{"formula": "S (amorphous, 273.2 K)", "source": "measured", "thermal conductivity [W/(cm K)]": 0.00197}